Reported measurements

## CoO (self-diffusion, Co-deficient, O2 pressure 70.928 hPa, for Co, 1273 K)
Experimental results
diffusion coefficient: 1.2e-09 cm²/s

## InP (for Zn, 803 K)
Experimental results
diffusion coefficient: 1.07e-12 cm²/s

## Pu (0.01 at% Mg, for Mg, 807 K)
Experimental results
diffusion coefficient: 1.3e-09 cm²/s

## Ni (unimplanted foil, from permeation time lag, for H, 303 K)
Experimental results
diffusion coefficient: 3.8e-10 cm²/s

## MgO (for Fe, 1423 K)
Experimental results
diffusion coefficient: 2e-10 cm²/s

## Si (for Hf, 1373 K)
Experimental results
diffusion coefficient: 2e-16 cm²/s

## Cr (bcc, for Cr, 2097 K)
Experimental results
diffusion coefficient: 1.27e-08 cm²/s